Researchers measured KCuF3 (I4/mcm, shortest of three Cu-F distances in distorted octahedron, for Cu-F) and found that its bond length is 1.89 Å.